Experimental results

When CoSO4(H2O)7 (at 589 nm, monoclinic, single value) is measured, the refractive index is 1.483. Researchers measured Mg2SiO4 (at 589 nm, olivine, middle principal value) and found that its refractive index is 1.65. Researchers measured KH2AsO4 (at 589.3 nm, along c) and found that its refractive index is 1.518. Researchers measured MgMnF4 (at 589 nm, greatest principal value) and found that its refractive index is 1.452. When Mg2SiO4 (polycrystal, at 589 nm, β, mean index, very fine-grained pseudo-isotropic sample) is measured, the refractive index is 1.702. When TiO2 (film, at 600 nm, substrate at 300 C) is measured, the refractive index is 2.39. Researchers measured N2 (solid, 4 K) and found that its refractive index is 1.22. Researchers measured SiO2 (amorphous, at 400 nm, typical fused quartz, 298 K) and found that its refractive index is 1.47. Researchers measured MgCr2O4 (Fd-3m, at 589 nm, spinel) and found that its refractive index is 1.9. When BeAlSiO4(OH) (at 589 nm, euclase, mean of principal indices) is measured, the refractive index is 1.665. Researchers measured H2 (at 514 nm, solid, parahydrogen, 4.4 K) and found that its refractive index is 1.13. Researchers measured Ca2CuB2(OH)12 (at 589 nm, middle principal value) and found that its refractive index is 1.608. When TiO2 (P42/mnm, rutile, pigment) is measured, the refractive index is 2.71. When Fe2Al4O3(SiO3)5 (at 589 nm, middle principal value) is measured, the refractive index is 1.564. Researchers measured Ca2SiB5O9(OH)5 (at 589 nm, howlite, California specimen, greatest principal value) and found that its refractive index is 1.605. Researchers measured LiNbO3 (at 633 nm, trigonal, congruent composition, along c) and found that its refractive index is 2.2028. Researchers measured ThO2 (at 589 nm) and found that its refractive index is 2.1113. When FeCO3 (R-3c, at 589 nm, siderite, pure FeCO3, in the basal plane) is measured, the refractive index is 1.875. When C (Fd-3m, at 520 nm, diamond) is measured, the refractive index is 2.426. Researchers measured Be4Si2O7(OH)2 (Cmc21, at 589 nm, bertrandite, middle principal value) and found that its refractive index is 1.603. When K2Cr2O7 (at 589 nm, lopezite, greatest principal value) is measured, the refractive index is 1.805. Researchers measured SiO (amorphous, at 633 nm) and found that its refractive index is 1.96. When GdF3 (film, at 248 nm) is measured, the refractive index is 1.63. Researchers measured KAlSi3O8 (at 589 nm, adularia, middle principal value) and found that its refractive index is 1.525. When NaPO3 (amorphous, at 546.06 nm, melt-quenched glass) is measured, the refractive index is 1.4858. When Co (at 10600 nm, 298 K) is measured, the refractive index is 7.7. Researchers measured Ni(ClO4)2(H2O)6 (at 589 nm, in the basal plane) and found that its refractive index is 1.518. Researchers measured TiO2 (Pbca, at 589 nm, brookite) and found that its refractive index is 2.586. When NiSO4(H2O)6 (at 589 nm, tetragonal, relative to air, in the basal plane) is measured, the refractive index is 1.5109. Researchers measured PbS (Fm-3m, rock-salt, near infrared) and found that its refractive index is 4.1. When CsCl (long-wavelength limit, n infinity; eightfold-coordinated structure) is measured, the refractive index is 1.619. Researchers measured Fe2O3 (R-3c, at 719 nm, hematite, along c) and found that its refractive index is 2.725.